composition, source, standard entropy [J/(mol K)]
"S (rhombic, from free-energy function at 298.15 K, 298.15 K)", experimental, 32
SeO2 (298 K), experimental, 67